Measured properties

Q: What Poisson's ratio has been measured for CaF2 (typical value)?
A: 0.28.

Task: give the experimental result for C (diamond, nu21 component, along [100]).
Answer: Poisson's ratio 0.1

Task: give the experimental result for Ce (γ).
Answer: Poisson's ratio 0.25

Task: give the experimental result for Sn (polycrystal, tetragonal, derived from measured elastic moduli).
Answer: Poisson's ratio 0.33

Task: give the experimental result for P (white).
Answer: Poisson's ratio 0.34

Q: What Poisson's ratio has been measured for Nd?
A: 0.31.

Task: give the experimental result for Al2O3 (ceramic, Lucalox, density 3.97 g/cm3, about 99.8% dense).
Answer: Poisson's ratio 0.23

Q: What Poisson's ratio has been measured for Si (in (100) plane, along [110])?
A: 0.063.

Task: give the experimental result for C (Fd-3m, diamond).
Answer: Poisson's ratio 0.069

Q: What Poisson's ratio has been measured for SiC (bulk value)?
A: 0.19.

Q: What Poisson's ratio has been measured for Ti (approximate, includes dilute alloys, 298 K)?
A: 0.32.

Q: What Poisson's ratio has been measured for B?
A: 0.089.

Task: give the experimental result for BaF2 (Fm-3m, fluorite, Hill average, 298 K).
Answer: Poisson's ratio 0.31

Q: What Poisson's ratio has been measured for Zr (P63/mmc, alpha, hcp)?
A: 0.34.

Task: give the experimental result for KF.
Answer: Poisson's ratio 0.28

Task: give the experimental result for U (293 K).
Answer: Poisson's ratio 0.22

Task: give the experimental result for SiC (ceramic, density 3.10 g/cm3).
Answer: Poisson's ratio 0.19

Task: give the experimental result for Si3N4 (ceramic, hot isostatic pressed).
Answer: Poisson's ratio 0.27

Task: give the experimental result for BN (cubic, 296 K).
Answer: Poisson's ratio 0.16

Task: give the experimental result for U (α, sigma23, transverse strain along [001], along [010]).
Answer: Poisson's ratio 0.39

Task: give the experimental result for Al2O3 (ceramic, sintered, porosity below 0.1%).
Answer: Poisson's ratio 0.23

Q: What Poisson's ratio has been measured for Al (commercially pure, approximate)?
A: 0.33.

Task: give the experimental result for W (Im-3m, polycrystal, bcc, powder-sintered, density 18.780 g/cm3).
Answer: Poisson's ratio 0.28

Task: give the experimental result for Al2O3 (ceramic, α (corundum), 99.5% pure alumina).
Answer: Poisson's ratio 0.21

Task: give the experimental result for Ca55Mg25Cu20 (amorphous).
Answer: Poisson's ratio 0.29

Q: What Poisson's ratio has been measured for YBa2Cu3O6.9 (ceramic, orthorhombic, sintered, about 85% dense)?
A: 0.22.

Task: give the experimental result for SiC (ceramic, pressureless sintered, 0% open porosity).
Answer: Poisson's ratio 0.17

Q: What Poisson's ratio has been measured for Al2Cu?
A: 0.34.

Q: What Poisson's ratio has been measured for SiC (ceramic, sintered, density 3.166 g/cm3)?
A: 0.17.

Q: What Poisson's ratio has been measured for Si3N4 (ceramic, bearing-grade sintered ceramic with grain-boundary phase)?
A: 0.29.

Task: give the experimental result for TaC (Fm-3m, NaCl type).
Answer: Poisson's ratio 0.24

Task: give the experimental result for Pd.
Answer: Poisson's ratio 0.37